Values from experiment

| compound | formation enthalpy [kJ/mol], measured |
|---|---|
| Zn(OH)2 (rhombic, 298 K) | -645 |
| FeOOH (goethite, 298 K) | -558 |
| WC (298 K) | -38 |
| ICl3 (298 K) | -90 |
| ZrI4 (298 K) | -485 |
| AgNO3 (orthorhombic, 298 K) | -124 |
| CoSO4(H2O)6 (298 K) | -2690 |
| SiO2 (α, 298.15 K) | -911 |
| CrCl3 (298 K) | -560 |
| HgS (black, 298 K) | -50 |
| Li2O (Fm-3m, CaF2 type, 298 K) | -597 |
| Ag2Se (298 K) | -38 |
| CaMgSiO4 (monticellite, 298 K) | -2250 |
| UO4(H2O)2 (298.15 K) | -1820 |
| TiN (298 K) | -338 |
| MnI2 (298 K) | -248 |
| H3BO3 (298 K) | -1100 |
| FeCO3 (298 K) | -748 |
| MoSe1.91 (third-law evaluation of vapour pressures, 298.15 K) | -259 |
| La2Te3 (cubic, 298 K) | -784 |
| Mo2C (298 K) | -46 |
| CuCl2 (298.15 K) | -218 |
| KCN (298 K) | -114 |
| Mg2Sn | -78 |